Laboratory data

Measurements on Er2Ti2O7 (Fd-3m, pyrochlore, for Er, 0.05 K) yield an ordered moment of 3 μB. By experiment, one obtains for ErRh4B4 (z-component, low-temperature saturated, for Er) an ordered moment of 5.6 μB. By experiment, one obtains for TmNi2B2C (incommensurate modulated structure, square wave assumed, for Tm, along c, 0.34 K) an ordered moment of 3.8 μB. Measurements on CrVO4 (Cmcm, CrVO4 type, for Cr) yield an ordered moment of 2.1 μB.